Laboratory data

Task: give the experimental result for Cu6WSnS8 (kiddcreekite, cubic, X-ray density).
Answer: density 4.88 g/cm³

Q: What density has been measured for TiBr4 (β, 298 K)?
A: 3.37 g/cm³.

Task: give the experimental result for Pb4FeSb6S14 (jamesonite, printed as specific gravity).
Answer: density 5.63 g/cm³

Q: What density has been measured for Sr3GaAs3 (orthorhombic, 200 K)?
A: 4.63 g/cm³.